Values from experiment

GaAs (film, 5e+18 carriers per cm³, density-of-states, at Fermi level, heavily n-type, 298 K) | experimental | electron mass 0.084 m_e
In2O3 | experimental | electron mass 0.35 m_e
ZnSe | experimental | electron mass 0.16 m_e
Ge (transport (conductivity) effective mass, 298 K) | experimental | electron mass 0.12 m_e
ZnSnSb2 (same value at 77 K, 300 K) | experimental | electron mass 0.025 m_e
PbS (Fm-3m, halite) | experimental | electron mass 0.16 m_e
GaAs (single effective value) | experimental | electron mass 0.06 m_e
InP (zone-centre band edge, estimated for 0 K, 0 K) | experimental | electron mass 0.077 m_e
PbS (conductivity mass, band edge, from mt and ml, 4 K) | experimental | electron mass 0.087 m_e
InAs (F-43m, zincblende, 298 K) | experimental | electron mass 0.022 m_e
InP (F-43m, zinc blende) | experimental | electron mass 0.079 m_e
CrSi2 (density-of-states) | experimental | electron mass 20 m_e
PbTe (Fm-3m, NaCl type, <111> conduction band ellipsoids, perpendicular to ellipsoid axis, transverse, 4.2 K) | experimental | electron mass 0.025 m_e
ZnS (α) | experimental | electron mass 0.28 m_e
GaSb (F-43m, zincblende, 4.2 K) | experimental | electron mass 0.042 m_e
SiC (F-43m, 3C, density-of-states) | experimental | electron mass 0.73 m_e
GaP (camel's back minimum near X, strongly nonparabolic, longitudinal) | experimental | electron mass 7.2 m_e
Ge (conduction band minimum in the (111) direction, transverse) | experimental | electron mass 0.08 m_e
CuBr (F-43m, zincblende) | experimental | electron mass 0.25 m_e
GaAs (direct gap minimum) | experimental | electron mass 0.066 m_e
InAs (cubic, 4.2 K) | experimental | electron mass 0.023 m_e
InN (P63mc, wurtzite, approximate) | experimental | electron mass 0.05 m_e
TiO2 (I41/amd, anatase) | experimental | electron mass 1 m_e
Mg2Sn (Fm-3m, antifluorite, density-of-states) | experimental | electron mass 0.37 m_e